Ir2Lu is metallic, so its band gap is 0 eV.

With a band gap of 5.6 eV, LaLuO3 is an insulator.